{"formula": "Fe (Fm-3m, austenite (fcc), for V)", "source": "experimental", "diffusion prefactor D0 [cm²/s]": 0.25}
{"formula": "Pb (for Sn, 510 to 560 K)", "source": "experimental", "diffusion prefactor D0 [cm²/s]": 0.16}